Measured properties

[experimental] Li2SO4(H2O): piezoelectric coefficient d34 = -2.1 pC/N